Values from experiment

As measured, La0.6Sr0.4CoO3 (perovskite, temperature range not clearly stated) is found to have a linear thermal expansion coefficient of 20 10⁻⁶/K.

BaLaCo2O6 (double perovskite, oxygen-deficient (O6-delta), wide-range average, may include chemical expansion, 353 to 1173 K) was studied experimentally, and its linear thermal expansion coefficient equals 24 10⁻⁶/K.

As measured, LiNbO3 (linear term of quadratic fit about 25 C, along c, 298 K) is found to have a linear thermal expansion coefficient of 7.5 10⁻⁶/K.

As measured, Mg2SiO4 (Pnma, forsterite, along y axis, 298 to 873 K) is found to have a linear thermal expansion coefficient of 12 10⁻⁶/K.

YAlO3 (doped with 1 at.% Nd, along a, 298 K) was studied experimentally, and its linear thermal expansion coefficient equals 9.5 10⁻⁶/K.

LiF (Fm-3m, rock-salt, bulk value) was studied experimentally, and its linear thermal expansion coefficient equals 34 10⁻⁶/K.

As measured, Nd2Zr2O7 (1273 K) is found to have a linear thermal expansion coefficient of 9.6 10⁻⁶/K.

CaO (ceramic, 293 to 1273 K) was studied experimentally, and its linear thermal expansion coefficient equals 13 10⁻⁶/K.

Mo (273 to 973 K) was studied experimentally, and its linear thermal expansion coefficient equals 6 10⁻⁶/K.

As measured, Al2O3 (R-3c, α (corundum), in the basal plane, 273 to 1400 K) is found to have a linear thermal expansion coefficient of 8 10⁻⁶/K.

As measured, La0.6Ca0.4Fe0.8Ni0.2O3 (mean above room temperature) is found to have a linear thermal expansion coefficient of 11 10⁻⁶/K.

Na0.78K0.22AlSiO4 (nepheline, along c, 300 K) was studied experimentally, and its linear thermal expansion coefficient equals 8.3 10⁻⁶/K.

HBr (III, along c, 100 K) was studied experimentally, and its linear thermal expansion coefficient equals -60 10⁻⁶/K.

H2O (ice, approximate) was studied experimentally, and its linear thermal expansion coefficient equals 51 10⁻⁶/K.

U3Si2 (P4/mbm, tetragonal, 293 to 1223 K) was studied experimentally, and its linear thermal expansion coefficient equals 15 10⁻⁶/K.

Mn (P4132, β, 1002 to 1273 K) was studied experimentally, and its linear thermal expansion coefficient equals 43 10⁻⁶/K.